Q: What Grüneisen parameter has been measured for Cs (Im-3m, bcc)?
A: 1.29.

Q: What Grüneisen parameter has been measured for Eu (bcc)?
A: 1.6.

Q: What Grüneisen parameter has been measured for RbF (Fm-3m, rock salt, 295 K)?
A: 1.411.

Task: give the experimental result for P (white, from thermal expansion, compressibility and heat capacity).
Answer: Grüneisen parameter 2.4